Experimental results

Researchers measured P (black phosphorus, photon energy 1.3-3.2 meV, along b) and found that its hole mass is 0.28 m_e.
Researchers measured GaAs (single overall value) and found that its hole mass is 0.54 m_e.
When CdS (P63mc, wurtzite, lower Γ7 valence band, not the topmost, along c) is measured, the hole mass is 0.52 m_e.
When InAs (mean over directions, light holes) is measured, the hole mass is 0.026 m_e.